{"formula": "Ag", "source": "experimental", "work function [eV]": 4.2}
{"formula": "Fe (film, polycrystalline film evaporated in UHV)", "source": "experimental", "work function [eV]": 4.5}
{"formula": "Ge (cleaved surface after annealing at 450 K, p-type sample)", "source": "experimental", "work function [eV]": 4.61}
{"formula": "Sb (amorphous)", "source": "experimental", "work function [eV]": 4.55}
{"formula": "Fe (approximate)", "source": "experimental", "work function [eV]": 4.63}
{"formula": "Pb ((111) face)", "source": "experimental", "work function [eV]": 3.8}
{"formula": "U", "source": "experimental", "work function [eV]": 3.72}
{"formula": "Re ((10-11) face, clean, annealed below 800 K, second of two surface structures; flat facet may raise measured value)", "source": "experimental", "work function [eV]": 5.36}
{"formula": "Al", "source": "experimental", "work function [eV]": 4.2}
{"formula": "Ba (zero-temperature intercept of linear fit in T)", "source": "experimental", "work function [eV]": 2.3}
{"formula": "Au (high vacuum, free of Hg or oil contamination)", "source": "experimental", "work function [eV]": 5.2}
{"formula": "Ce (mean of literature values, surface cleanliness less certain)", "source": "experimental", "work function [eV]": 2.88}
{"formula": "Ta (bcc)", "source": "experimental", "work function [eV]": 4.25}
{"formula": "ZnO (film, doped with 0.5 at.% F, ALD film)", "source": "experimental", "work function [eV]": 4.74}
{"formula": "MoSi2 (approximate, effective thermionic, 1500 K)", "source": "experimental", "work function [eV]": 4.73}
{"formula": "NdB6 ((100) face, effective work function, zero-field, activated at 1923 K, 1873 K)", "source": "experimental", "work function [eV]": 3.19}
{"formula": "Al (film, transistor contact metal)", "source": "experimental", "work function [eV]": 4.05}
{"formula": "C (graphite, freshly cleaved HOPG)", "source": "experimental", "work function [eV]": 4.45}
{"formula": "Si (Fd-3m, diamond, intrinsic, 300 K)", "source": "experimental", "work function [eV]": 4.8}
{"formula": "ScB2 (effective work function, 1080 to 1600 K)", "source": "experimental", "work function [eV]": 3.76}
{"formula": "Pt (thermionic)", "source": "experimental", "work function [eV]": 5.65}
{"formula": "Pd ((100) face)", "source": "experimental", "work function [eV]": 5.65}
{"formula": "Al", "source": "experimental", "work function [eV]": 3.9}
{"formula": "NdB6", "source": "experimental", "work function [eV]": 3.3}
{"formula": "Eu2O3 (apparent (Richardson) work function)", "source": "experimental", "work function [eV]": 2.6}
{"formula": "K", "source": "experimental", "work function [eV]": 2.15}
{"formula": "Se (grey)", "source": "experimental", "work function [eV]": 5.9}
{"formula": "TiO2 (amorphous, film)", "source": "experimental", "work function [eV]": 4.4}
{"formula": "Pt (average of widely scattered measurements)", "source": "experimental", "work function [eV]": 5.48}
{"formula": "GaAs (heavily doped p-type)", "source": "experimental", "work function [eV]": 4.7}
{"formula": "Mg (polycrystal or average over low-index faces)", "source": "experimental", "work function [eV]": 3.66}
{"formula": "ZrB2 (1700 to 1900 K)", "source": "experimental", "work function [eV]": 3.67}